{"formula": "Nb2O5 (N, 298 K)", "source": "measured", "highest zone-centre phonon [cm⁻¹]": 995}
{"formula": "TiO2 (P42/mnm, rutile, Eu, LO)", "source": "measured", "highest zone-centre phonon [cm⁻¹]": 831}
{"formula": "Ti2O3 (Eg mode, 298 K)", "source": "measured", "highest zone-centre phonon [cm⁻¹]": 567}
{"formula": "NaNO2 (Imm2, ferroelectric, nu1 internal mode, A1; only TO frequencies listed, 298 K)", "source": "measured", "highest zone-centre phonon [cm⁻¹]": 1320}
{"formula": "BeO (P63mc, wurtzite (bromellite), E1 (LO))", "source": "measured", "highest zone-centre phonon [cm⁻¹]": 1097}
{"formula": "AlN (P63mc, wurtzite, E1 LO)", "source": "measured", "highest zone-centre phonon [cm⁻¹]": 922}
{"formula": "Ca5(PO4)3(OH) (hydroxyapatite, OH stretch, same value in IR, 295 K)", "source": "measured", "highest zone-centre phonon [cm⁻¹]": 3572}
{"formula": "KCoF3 (Pm-3m, cubic perovskite, LO mode, B-F stretching)", "source": "measured", "highest zone-centre phonon [cm⁻¹]": 512}
{"formula": "Te (P3121, trigonal selenium, E, LO)", "source": "measured", "highest zone-centre phonon [cm⁻¹]": 145}
{"formula": "C (Fd-3m, diamond, 1150 K)", "source": "measured", "highest zone-centre phonon [cm⁻¹]": 1316}
{"formula": "AlP (F-43m, zinc blende, LO, 300 K)", "source": "measured", "highest zone-centre phonon [cm⁻¹]": 501}
{"formula": "InN (P63mc, wurtzite, E1 LO)", "source": "measured", "highest zone-centre phonon [cm⁻¹]": 596}
{"formula": "KMgF3 (Pm-3m, cubic perovskite, LO, F1u mode)", "source": "measured", "highest zone-centre phonon [cm⁻¹]": 551}
{"formula": "ZnO (P63mc, wurtzite, E1 (LO))", "source": "measured", "highest zone-centre phonon [cm⁻¹]": 595}
{"formula": "InN (P63mc, wurtzite, E1(LO), 300 K)", "source": "measured", "highest zone-centre phonon [cm⁻¹]": 593}
{"formula": "Fe2O3 (R-3c, corundum, Eu, LO)", "source": "measured", "highest zone-centre phonon [cm⁻¹]": 662}
{"formula": "PtO2 (P-3m1, α, Eg, highest of Raman-active modes only)", "source": "measured", "highest zone-centre phonon [cm⁻¹]": 560}
{"formula": "GaN (P63mc, wurtzite, E1(LO), 300 K)", "source": "measured", "highest zone-centre phonon [cm⁻¹]": 743}
{"formula": "KNbO3 (cubic, LO3 mode, 1180 K)", "source": "measured", "highest zone-centre phonon [cm⁻¹]": 815}
{"formula": "ZnGeP2 (I-42d, chalcopyrite, LO, Γ4 mode, 78 K)", "source": "measured", "highest zone-centre phonon [cm⁻¹]": 408}
{"formula": "Fe2O3 (R-3c, polycrystal, corundum, Eu LO mode, disorder-activated in Raman, 298 K)", "source": "measured", "highest zone-centre phonon [cm⁻¹]": 660}
{"formula": "Fe3O4 (Fd-3m, inverse spinel, A1g Raman mode)", "source": "measured", "highest zone-centre phonon [cm⁻¹]": 664.9}
{"formula": "Y3Al5O12 (longitudinal optical (LO) infrared-active mode)", "source": "measured", "highest zone-centre phonon [cm⁻¹]": 921}
{"formula": "Sb (film, A1g mode, crystallised film about 14 monolayers thick on InP (110))", "source": "measured", "highest zone-centre phonon [cm⁻¹]": 152}
{"formula": "Zr91Sc16Y2O209 (t' (tetragonal), highest Raman-active mode)", "source": "measured", "highest zone-centre phonon [cm⁻¹]": 637}
{"formula": "AgGaS2 (I-42d, chalcopyrite, B2 LO mode)", "source": "measured", "highest zone-centre phonon [cm⁻¹]": 400}
{"formula": "Ga2O3 (C2/m, β, Ag(10), highest Raman-active mode, 298 K)", "source": "measured", "highest zone-centre phonon [cm⁻¹]": 766.7}
{"formula": "Cu3VS4 (P-43m, cubic, F2 LO, 300 K)", "source": "measured", "highest zone-centre phonon [cm⁻¹]": 449.5}
{"formula": "Fe3O4 (magnetite, low-temperature phase, a1g Raman mode, below Verwey transition, 77 K)", "source": "measured", "highest zone-centre phonon [cm⁻¹]": 680}
{"formula": "Cu2ZnSnSe4 (film, kesterite, 298 K)", "source": "measured", "highest zone-centre phonon [cm⁻¹]": 255}
{"formula": "K2PtCl4", "source": "measured", "highest zone-centre phonon [cm⁻¹]": 333}
{"formula": "CdSe (P63mc, wurtzite, E1 LO)", "source": "measured", "highest zone-centre phonon [cm⁻¹]": 213.9}